Values from experiment

Experiment gives Cu3AsSe4 a melting point of 733 K. Experiments find that MgCl2 (trigonal) has a melting point of 987 K. Experiments find that CrB2 has a melting point of 2437 K. Experiment gives SiCl4 a melting point of 204.5 K. Experiment gives BeO a melting point of 2803 K. Experiments find that HfO2 (cubic) has a melting point of 3047.2 K. Experiment gives InSb a melting point of 796 K. Experiment gives NaOH (cubic) a melting point of 594 K. Experiment gives BaO a melting point of 2290 K. Experiment gives Mg a melting point of 921.8 K. Experiment gives Sm3Ga5O12 a melting point of 1893 K. Experiment gives TaAl3 a melting point of 1772 K. Experiment gives Lu (hP) a melting point of 1936 K. Experiments find that YF3 (hexagonal) has a melting point of 1428 K. Experiment gives Al a melting point of 933.1 K. Experiments find that LiFeP2O7 (congruent, approximate) has a melting point of 1263 K. Experiment gives MoB2 a melting point of 2520 K. Experiment gives Fe (polycrystal, commercial purity) a melting point of 1811 K. Experiment gives Fe2Nb (P63/mmc, C14, congruent) a melting point of 1914 K. Experiment gives UO2 (Fm-3m, fluorite) a melting point of 3080 K. Experiment gives U (γ) a melting point of 1405.5 K. Experiments find that ScN (Fm-3m, NaCl type) has a melting point of 2923 K. Experiment gives Mg6Gd a melting point of 913 K. Experiment gives N2O (solid, triple point) a melting point of 182.35 K.